Measured properties

URu2Si2 (CeCu2Si2 type, for U) by measurement -> ordered moment 0.03 μB
TbCu2Ge2 (low temperature, for Tb) by measurement -> ordered moment 8.46 μB
DyVO3 (distorted perovskite, for V, 4.2 K) by measurement -> ordered moment 1.2 μB
PtMnSb (F-43m, half-Heusler, spin moment only, for Mn) by measurement -> ordered moment 4.02 μB
NpSn3 (Pm-3m, AuCu3 type, from Mössbauer effect, not neutrons, for Np) by measurement -> ordered moment 0.29 μB
UAs2 (P4/nmm, for U, 4.2 K) by measurement -> ordered moment 1.6 μB
UPt3 (P63/mmc, for U, along a) by measurement -> ordered moment 0.02 μB
Fe3Si (Fm-3m, D0_3 (AlFe3 type), B/D site, for Fe, 0 K) by measurement -> ordered moment 1.35 μB